| Compound | Band gap (eV) |
|---|---|
| Al2Se3 | 3.1 |
| NaH3(SeO3)2 | 4.95 |